Experimental results

CaSO4(H2O)2 (gypsum, 273 K) by measurement -> thermal conductivity 1.3 W/(m K)
LaB6 (ceramic, total, hot-pressed sample, 298 K) by measurement -> thermal conductivity 48 W/(m K)
Al2O3 (at unstated reference temperature, 300-400 K range) by measurement -> thermal conductivity 36 W/(m K)
Mg2Si0.4Sn0.6 (polycrystal, nanograined, ball-milled and hot-pressed, 298 K) by measurement -> thermal conductivity 2.1 W/(m K)
Ir (273 to 373 K) by measurement -> thermal conductivity 147 W/(m K)
BeO (0 pores, 373 K) by measurement -> thermal conductivity 218 W/(m K)
BN (polycrystal, hexagonal, pyrolytic BN, textured, along a, 298 K) by measurement -> thermal conductivity 63 W/(m K)
Zn4Sb3 (β, lattice part, 298 K) by measurement -> thermal conductivity 0.65 W/(m K)
In4Se2.35 (lattice part, n-type, Bridgman-grown, along b-c plane, 705 K) by measurement -> thermal conductivity 0.74 W/(m K)
Cu (300 K) by measurement -> thermal conductivity 401 W/(m K)
Cu0.581Ni0.419 (293 K) by measurement -> thermal conductivity 22 W/(m K)
Mo (1273 K) by measurement -> thermal conductivity 99 W/(m K)
Tl9BiTe6 (lattice part, zone refined, 298 K) by measurement -> thermal conductivity 0.39 W/(m K)
SiO2 (along c, 150 K) by measurement -> thermal conductivity 27 W/(m K)
MoS2 (monolayer, CVD, in the basal plane, 300 K) by measurement -> thermal conductivity 60 W/(m K)
Rb (solid at melting point, 312 K) by measurement -> thermal conductivity 58 W/(m K)